Laboratory data

Task: give the experimental result for Pb (100 K).
Answer: linear thermal expansion coefficient 25.5 10⁻⁶/K

Task: give the experimental result for Pu (monoclinic, 293 K).
Answer: linear thermal expansion coefficient 42.3 10⁻⁶/K

Task: give the experimental result for As2Se3 (amorphous, bulk glass).
Answer: linear thermal expansion coefficient 21 10⁻⁶/K

Q: What linear thermal expansion coefficient has been measured for NbC0.99 (cubic, 298 to 1273 K)?
A: 7.21 10⁻⁶/K.

Task: give the experimental result for Si3N4 (amorphous, film, high-temperature CVD).
Answer: linear thermal expansion coefficient 4 10⁻⁶/K

Q: What linear thermal expansion coefficient has been measured for ZrC (293 to 2273 K)?
A: 9.05 10⁻⁶/K.

Q: What linear thermal expansion coefficient has been measured for Tl (100 K)?
A: 24 10⁻⁶/K.

Q: What linear thermal expansion coefficient has been measured for B2O3 (amorphous, glass, 0.01 mol% Na2O, 77 to 298 K)?
A: 14 10⁻⁶/K.

Task: give the experimental result for La0.8Sr0.2Co0.8Fe0.2O3.
Answer: linear thermal expansion coefficient 20.7 10⁻⁶/K

Task: give the experimental result for Cu (copper pipe).
Answer: linear thermal expansion coefficient 16.74 10⁻⁶/K

Task: give the experimental result for Cu (cast pure copper).
Answer: linear thermal expansion coefficient 16.92 10⁻⁶/K

Task: give the experimental result for HfO2 (monoclinic, 99.1% purity, 0.8% ZrO2, along a, 293 to 473 K).
Answer: linear thermal expansion coefficient 5.1 10⁻⁶/K

Q: What linear thermal expansion coefficient has been measured for Pu (polycrystal, body-centred monoclinic, 450 K)?
A: 37.3 10⁻⁶/K.

Task: give the experimental result for Ba0.5Sr0.5GdCo1.5Fe0.5O6 (double perovskite, oxygen-deficient (O6-delta), high-temperature range, may include chemical expansion, 573 to 1073 K).
Answer: linear thermal expansion coefficient 21.8 10⁻⁶/K

Task: give the experimental result for CaMoO3 (perovskite, oxygen-deficient, in air, N2 or H2, 300 to 1273 K).
Answer: linear thermal expansion coefficient 11 10⁻⁶/K

Q: What linear thermal expansion coefficient has been measured for Pt (thermocouple wire, >99.99% Pt, 293 to 873 K)?
A: 9.3 10⁻⁶/K.

Task: give the experimental result for Y2O3 (Ia-3, cubic).
Answer: linear thermal expansion coefficient 7.7 10⁻⁶/K

Task: give the experimental result for Be2C (mean from room temperature to between 540 and 980 C).
Answer: linear thermal expansion coefficient 10.4 10⁻⁶/K

Task: give the experimental result for Zn (500 K).
Answer: linear thermal expansion coefficient 31.9 10⁻⁶/K

Q: What linear thermal expansion coefficient has been measured for Si (373 to 473 K)?
A: 3.1 10⁻⁶/K.

Task: give the experimental result for Ti4AlN3 (along c).
Answer: linear thermal expansion coefficient 8.3 10⁻⁶/K

Q: What linear thermal expansion coefficient has been measured for Ni (293 to 373 K)?
A: 13.3 10⁻⁶/K.

Q: What linear thermal expansion coefficient has been measured for CaSO4(H2O)2 (gypsum, perpendicular to b and c, from principal values, along a*, 298 K)?
A: 12 10⁻⁶/K.

Q: What linear thermal expansion coefficient has been measured for V (Im-3m, bcc, 286 to 773 K)?
A: 9.6 10⁻⁶/K.

Task: give the experimental result for TiC (whisker, 293 to 1273 K).
Answer: linear thermal expansion coefficient 7.5 10⁻⁶/K

Q: What linear thermal expansion coefficient has been measured for Ni (298 to 573 K)?
A: 14.4 10⁻⁶/K.

Task: give the experimental result for Tm (along c, 298 K).
Answer: linear thermal expansion coefficient 22.2 10⁻⁶/K

Task: give the experimental result for LiNbO3 (R3c, congruent composition, along c, 293 K).
Answer: linear thermal expansion coefficient 5 10⁻⁶/K

Q: What linear thermal expansion coefficient has been measured for ZrZn2 (polycrystal, 29.7 K)?
A: 1.67 10⁻⁶/K.

Task: give the experimental result for Na2MgAl10O17 (R-3m, β″-alumina, MgO-stabilized, 8.10% Na2O, 5.00% MgO, along a).
Answer: linear thermal expansion coefficient 7.8 10⁻⁶/K

Q: What linear thermal expansion coefficient has been measured for NbBe12 (mean, 80-1800 F, 300 to 1255 K)?
A: 14.9 10⁻⁶/K.

Q: What linear thermal expansion coefficient has been measured for CaZrO3?
A: 10.3 10⁻⁶/K.